- Cu3BiS3 (P212121, at 640 nm, wittichenite, R1, minimum polarisation): reflectance (experimental) 32.8 %
- InP (at 351 nm): reflectance (experimental) 40 %
- AgBi1.6Te2 (at 662 nm, volynskite): reflectance (experimental) 55.5 %
- Rh (film, at 200.3 nm, about 18° incidence, 30 nm thick evaporated film, 298 K): reflectance (experimental) 44.5 %
- Ag (at 1060 nm): reflectance (experimental) 98 %
- Pb3O4 (minium, rounded value): reflectance (experimental) 20 %
- CoAs3 (Im-3, at 580 nm, skutterudite, natural mineral, polished section): reflectance (experimental) 53.6 %
- Cu2FeSnS4 (I-42m, at 640 nm, stannite, R2, higher of two polarised values, natural mineral): reflectance (experimental) 29.2 %
- InP (at 206.6 nm, calculated from measured dielectric constants): reflectance (experimental) 46.1 %
- Sb2S3 (stibnite, green light, along a): reflectance (experimental) 38.6 %
- Cu8Bi12S22 (C2/m, at 580 nm, hodrushite, R1, polished section): reflectance (experimental) 37.8 %
- Cr (at 2000 nm, mainly polished surfaces, 298 K): reflectance (experimental) 62.5 %